Values from experiment

Experiments find that Cr3Ge (Pm-3n, cubic) has a unit cell of a = 4.61 Å.
Experiments find that AlPO4 (quartz type) has a unit cell of a = 4.975 Å.
Experiment gives CdHg(SCN)4 (tetragonal) a unit cell of a = 11.487 Å.
Experiment gives OsAsSe (arsenopyrite type, 298 K) a unit cell of b = 6.09 Å.